Measured properties

[measured] Sm (rhombohedral): shear modulus = 20 GPa
[measured] Cu (maximum over directions, along [100]): shear modulus = 76 GPa